Experimental results

Pb0.92Ge0.06Cr0.02Te (5e+18 carriers per cm³, n-type, Cr-doped, Hall, 4.2 K) by measurement -> electron mobility 0.79 m²/(V s)